Measured properties

Task: give the experimental result for Fe0.99O (970 to 1500 K).
Answer: Curie-Weiss temperature -40 K

Task: give the experimental result for Co.
Answer: Curie-Weiss temperature 1408 K

Q: What Curie-Weiss temperature has been measured for MnO (face-centred cubic)?
A: -610 K.

Task: give the experimental result for Eu (polycrystalline or average).
Answer: Curie-Weiss temperature 100 K

Task: give the experimental result for Cs2MnF5(H2O).
Answer: Curie-Weiss temperature -360 K

Q: What Curie-Weiss temperature has been measured for Ba2MnS3 (Pnma, K2AgI3 type, Curie-Weiss fit above 300 K)?
A: -210 K.

Q: What Curie-Weiss temperature has been measured for CeAl (CeAl type)?
A: -19 K.

Q: What Curie-Weiss temperature has been measured for Co (γ, approximate)?
A: 1415 K.

Q: What Curie-Weiss temperature has been measured for FeAl2O4 (Fd-3m, spinel)?
A: -144 K.

Task: give the experimental result for FeB.
Answer: Curie-Weiss temperature 625 K

Q: What Curie-Weiss temperature has been measured for TmPtSn (P-62m, Fe2P type)?
A: 22 K.

Q: What Curie-Weiss temperature has been measured for TmCo2Si2 (I4/mmm)?
A: -8 K.

Q: What Curie-Weiss temperature has been measured for CuCl2(H2O)2 (orthorhombic)?
A: -4.5 K.

Q: What Curie-Weiss temperature has been measured for Ce3PdIn11 (P4/mmm, in the basal plane)?
A: -49 K.

Task: give the experimental result for GdB6.
Answer: Curie-Weiss temperature -55 K

Task: give the experimental result for Dy3Al2.
Answer: Curie-Weiss temperature 31 K